According to lab measurements, Bi2Sr2CuO6 (nominal oxygen content) has a superconducting temperature of 10 K.

In the laboratory, NbC shows a superconducting temperature of 11 K.

In the laboratory, Sm2.75C60 shows a superconducting temperature of 8 K.

According to lab measurements, MgB2 (P6/mmm, film, epitaxial film thicker than 300 nm) has a superconducting temperature of 41.8 K.